Reported measurements

composition	static permittivity (experimental)
Sr4Ce2Ti7O22 (ceramic, microwave frequency)	136
NaNO2 (orthorhombic, eps22, constant strain, along Y)	5.2
LiIO3 (clamped, along a)	8
Pr2O3 (film, grown by MBE)	30
PbTe (298 K)	450
Si3N4	7.6
SiC (300 K)	9.7
Ba4Sm9.333(Ti0.9Sn0.1)18O54 (ceramic, at microwave frequency)	68
Sr3CaTa2O9 (ceramic, perovskite, at 7 GHz)	22
LiNbO3 (R3c, clamped, along c)	30
CaO (Fm-3m, NaCl type)	12
Bi6Zn2Nb4O21 (ceramic, at microwave frequency)	76
Si3N4 (amorphous, film, low-frequency, LPCVD)	7
NiWO4 (tensor component 33, 5-500 kHz, along c, 298 K)	20
Al2O3 (R-3c, corundum, in the basal plane, 293 K)	9.3
Ca2Sr3Nb2TiO12 (ceramic, at 3.5 GHz)	60
BaTiO3 (ceramic, tetragonal perovskite, unpoled, 298 K)	1400
BaTiO3 (ceramic, at 1 kHz, thin sheet, 298 K)	1720
Al2O3 (film, anodised film, typical value)	8.5
Al2O3 (ceramic, 99% Al2O3 substrate ceramic, at 1 MHz)	9.8
Ba2NaNb5O15 (orthorhombic, clamped, along b)	227
SiC (ZnS structure)	10
KH2PO4 (at 1 kHz, ferroelectric phase, 95 K)	2500
Bi0.5Pb0.5Sc0.5Ti0.5O3 (film, rhombohedral perovskite, (001) epitaxial film, 1 um thick, tan d 0.09, 298 K)	800
BaTi5O11 (ceramic, microwave frequency, hot pressed at 1050 C)	41
(Ba0.85Ca0.15)(Ti0.9Zr0.1)O3 (ceramic, doped with 0.2 wt% CeO2 and 0.6 wt% Li2CO3, poled)	3650
KI (Fm-3m, NaCl structure)	4.9
Ba8Ta6MgO24 (ceramic, microwave frequency)	27
SnO2 (approximate)	10
Se (amorphous)	6
Pb0.92La0.08(Zr0.65Ti0.35)0.98O3 (film, 0.3 um grain size, on sapphire)	1800
Ba(NO2)2(H2O) (hexagonal, unclamped, in the basal plane)	7.6